Reported measurements

[lab-measured] MgPt(CN)4Cl0.38(H2O)7 (tetragonal, for Pt-Pt): bond length = 2.985 Å
[lab-measured] LiIrF6 (for Ir-F): bond length = 1.875 Å